Experimental results

[lab-measured] SiC (F-43m, 3C, 300 K): electron mobility = 800 cm²/(V s)
[lab-measured] ZnO (P63mc, wurtzite): electron mobility = 175 cm²/(V s)
[lab-measured] In0.53Ga0.47As (F-43m, zinc blende, 300 K): electron mobility = 14000 cm²/(V s)
[lab-measured] GaAs (n-type, oxygen-doped, donor density 9e12 to 6e13 cm-3): electron mobility = 6000 cm²/(V s)
[lab-measured] InAs (film, n-type, undoped MBE layer 6-10 um thick on GaAs, n = 2e16 at 300 K, Hall, 77 K): electron mobility = 40000 cm²/(V s)
[lab-measured] In2Te3 (sphalerite, high-temperature form, 298 K): electron mobility = 50 cm²/(V s)
[lab-measured] Ag (from Hall constant and resistivity, Hall): electron mobility = 64 cm²/(V s)
[lab-measured] GaAs (1.8e+07 carriers per cm³, undoped semi-insulating, VGF grown, 300 K): electron mobility = 6700 cm²/(V s)